Laboratory data

## K2CO3 (monoclinic, specific gravity)
Measured results
density: 2.428 g/cm³

## Ca2Si3O7(OH)2(H2O) (gyrolite, natural mineral, Fort Point, minor Na)
Measured results
density: 2.39 g/cm³

## Co2Zr
Measured results
density: 8.46 g/cm³

## AgCl (Fm-3m, cerargyrite, calculated from lattice constants)
Measured results
density: 5.55 g/cm³

## KMgCl3
Measured results
density: 2.2 g/cm³

## LiZnN (antifluorite type)
Measured results
density: 4.61 g/cm³

## CaMg0.3Fe0.7(CO3)2 (ankerite)
Measured results
density: 3.05 g/cm³

## La2GeS5 (monoclinic, La2GeS5 type)
Measured results
density: 4.55 g/cm³